formula, source, heat capacity [J/(mol K)]
Ce (293 K), experimental, 24.5
Fe (298 K), experimental, 25.2
FeCl3 (298 K), experimental, 96.65
Cu, experimental, 24.98
PbS, experimental, 49.4
"Hg2I2 (I4/mmm, D3_1 type, 298.15 K)", experimental, 105.8
FeCO3 (298 K), experimental, 82.1
"BeO (P63mc, ceramic, wurtzite)", experimental, 26.16
Al2O3 (hexagonal), experimental, 79
"KBrO3 (R3m, trigonal, 298 K)", experimental, 104.9
"Cu (mean over temperature range, 288 to 373 K)", experimental, 24.7
"ZnO (P63mc, wurtzite, 298 K)", experimental, 41.1
"Tl (close-packed hexagonal, 293 K)", experimental, 26.5
"Se (amorphous, glassy, 298.15 K)", experimental, 25.69
PbO (291 K), experimental, 47.6
PbI2 (298.15 K), experimental, 77.56
"LiBr (fcc, 298 K)", experimental, 48.1
"Se (grey, 298 K)", experimental, 25.4
Ca3B2O6 (298 K), experimental, 187.8
"Ir (Fm-3m, fcc, 273 K)", experimental, 24.68
K4Fe(CN)6(H2O)3 (323 K), experimental, 504
NiO (296.68 K), experimental, 44.16
Pu, experimental, 33.4
"Au (Fm-3m, fcc, 293 K)", experimental, 25.6
Mn3O4 (298.15 K), experimental, 139.4
"V (bcc, 273 to 373 K)", experimental, 25.4
"Ho2O3 (Ia-3, Mn2O3 type, 298 K)", experimental, 115.2
"NaCl (Fm-3m, halite, 293 K)", experimental, 49
"Na2CO3 (mean over range, previously fused, 289 to 371 K)", experimental, 121
"Cu (99.9% pure, 273 to 373 K)", experimental, 24.7
MoC (298 K), experimental, 30.7
"CaSO4(H2O)2 (gypsum, mean over the range, 283 to 373 K)", experimental, 186